formula	density (measured) [g/cm³]
K2Mg(SO4)2(H2O)6 (P21/c, picromerite, 293 K)	2.03
Nb2N	8.08
GeSb2Te4 (stable, layered, calculated from lattice parameters)	6.467
Li3Bi (Fm-3m, BiF3 type)	5.03
Zr (α, hcp)	6.49
(NH4)2SnBr6 (cubic, 298 K)	3.5
Pt (native platinum)	21.5
SrCl2(H2O)6	1.9
Zn3(AsO4)2(H2O)8 (köttigite, given as specific gravity)	3.33
Au (native gold, specific gravity)	19.3
ClF2AsF6 (monoclinic, X-ray density)	2.874
AlAs (300 K)	3.73
TiC (298 K)	4.92
Na2SrSiS4 (trigonal, calculated from X-ray cell)	2.638
Mg6Al2(OH)16CO3(H2O)4 (hydrotalcite)	2.06
Si0.8H0.2 (amorphous, film, a-Si:H, 20% hydrogen content)	2.11
Ca6Si3O11(OH)2 (dellaite)	2.98
Al(H2AsO4)3(H2O)2 (orthorhombic, calculated from lattice parameters)	3.27
Cu6Sn5 (298 K)	8.28
(Sm0.5La0.5)2Zr2O7 (ceramic, pyrochlore, theoretical density from XRD cell)	6.3699
Pd8As3 (stillwaterite, calculated from X-ray cell)	10.96
Mg2Al4Si5O18 (cordierite, hexagonal)	2.513
HgS (red (cinnabar))	8.1
InSb (cubic, 298 K)	5.789